Values from experiment

As measured, MgAl2O4 (polycrystal, cubic, 293 K) is found to have a shear modulus of 107 GPa.

NaCl (halite, isotropic polycrystalline average) was studied experimentally, and its shear modulus equals 14.9 GPa.

B2O3 (amorphous, solid-like (unrelaxed) modulus of the glass) was studied experimentally, and its shear modulus equals 6.4 GPa.

As measured, TiO2 (polycrystal, tetragonal, polycrystal average from single-crystal data, 293 K) is found to have a shear modulus of 113 GPa.

As measured, SrSO4 (celestite, isotropic average, 298 K) is found to have a shear modulus of 21.5 GPa.

Ni (polycrystal, soft nickel, 298 K) was studied experimentally, and its shear modulus equals 76 GPa.

Pu (α, 298 K) was studied experimentally, and its shear modulus equals 45 GPa.

Au (fcc, low-temperature limit) was studied experimentally, and its shear modulus equals 29.23 GPa.

As measured, SrSO4 (celestite, isotropic aggregate value, 298 K) is found to have a shear modulus of 21.5 GPa.

Ba8Al15Si31 (clathrate, sample B, 298 K) was studied experimentally, and its shear modulus equals 42.23 GPa.

As measured, Zn (polycrystal, cast block, average over directions) is found to have a shear modulus of 38 GPa.

As measured, Ti (polycrystal) is found to have a shear modulus of 44.2 GPa.